Measured properties

[experimental] SiO2 (α-quartz, in the basal plane): linear thermal expansion coefficient = 13.2 10⁻⁶/K
[experimental] Al2O3(H2O)3 (α, perpendicular to (010), along b, 298 to 373 K): linear thermal expansion coefficient = 10.9 10⁻⁶/K
[experimental] Be: linear thermal expansion coefficient = 11.4 10⁻⁶/K
[experimental] MoSi2 (ceramic, mean up to 1700 K): linear thermal expansion coefficient = 8.1 10⁻⁶/K
[experimental] Sm2Zr2O7 (ceramic): linear thermal expansion coefficient = 9.674 10⁻⁶/K
[experimental] Pu (Fm-3m, δ, fcc, high-temperature phase): linear thermal expansion coefficient = -8.6 10⁻⁶/K
[experimental] In2O3 (Ia-3, cubic bixbyite, from lattice parameter, relative to room temperature): linear thermal expansion coefficient = 8.66 10⁻⁶/K
[experimental] SiC (abrasive grain): linear thermal expansion coefficient = 4.5 10⁻⁶/K
[experimental] Si (Fd-3m, diamond, along a): linear thermal expansion coefficient = 2.6 10⁻⁶/K
[experimental] SrTiO3 (Pm-3m, cubic perovskite): linear thermal expansion coefficient = 10.8 10⁻⁶/K
[experimental] LiF (Fm-3m, NaCl structure, 600 K): linear thermal expansion coefficient = 43.6 10⁻⁶/K
[experimental] Y (300 K): linear thermal expansion coefficient = 11.3 10⁻⁶/K